Values from experiment

Task: give the experimental result for GeO2 (hexagonal, quartz structure).
Answer: melting point 1116 °C

Task: give the experimental result for Ti3Ir (Pm-3n, A15, incongruent, peritectic).
Answer: melting point 1510 °C

Task: give the experimental result for TiCl4.
Answer: melting point -23 °C

Q: What melting point has been measured for Ar (solid, triple point, 69 kPa)?
A: -189.36 °C.

Task: give the experimental result for HfC (Fm-3m, NaCl type).
Answer: melting point 3930 °C

Q: What melting point has been measured for NaBi(MoO4)2 (scheelite type)?
A: 840 °C.

Task: give the experimental result for Cs2NbOCl5.
Answer: melting point 640 °C

Task: give the experimental result for CeAl2.
Answer: melting point 1460 °C

Q: What melting point has been measured for NaAlSi3O8 (P-1, albite)?
A: 1118 °C.

Q: What melting point has been measured for AlI3?
A: 184 °C.

Q: What melting point has been measured for ThO2?
A: 3370 °C.

Task: give the experimental result for Na2FeCl4 (incongruent).
Answer: melting point 400 °C

Q: What melting point has been measured for PBr8Cl3?
A: 25 °C.

Task: give the experimental result for Ca2SiO4 (approximate; high-temperature polymorph, not larnite).
Answer: melting point 2130 °C

Task: give the experimental result for NpF6 (Pnma, triple point).
Answer: melting point 55.1 °C

Q: What melting point has been measured for Na2GeO3?
A: 1083 °C.

Q: What melting point has been measured for TiO2?
A: 1800 °C.

Task: give the experimental result for NaH2PO4(H2O)2 (orthorhombic).
Answer: melting point 60 °C

Task: give the experimental result for Y3Al5O12 (Nd-doped).
Answer: melting point 1970 °C

Q: What melting point has been measured for Ir (fcc)?
A: 2443 °C.

Q: What melting point has been measured for Au?
A: 1071 °C.

Task: give the experimental result for Mn (bcc).
Answer: melting point 1244 °C

Task: give the experimental result for InBr (orthorhombic).
Answer: melting point 290 °C

Q: What melting point has been measured for SbCl3?
A: 73 °C.

Task: give the experimental result for Na2Ge2O5.
Answer: melting point 799 °C

Task: give the experimental result for P2O3.
Answer: melting point 25 °C

Q: What melting point has been measured for TiCo (Pm-3m, CsCl type, uncertainty 50 C, reports disagree widely)?
A: 1325 °C.

Task: give the experimental result for NaNbCl6.
Answer: melting point 430 °C

Q: What melting point has been measured for CaAl12O19 (hexagonal, incongruent)?
A: 1833 °C.

Q: What melting point has been measured for B10H14?
A: 99.6 °C.

Q: What melting point has been measured for Sc2Zr2O7?
A: 2700 °C.

Q: What melting point has been measured for LiSrGaF6 (P-31c, colquiriite, Cr3+-doped)?
A: 716 °C.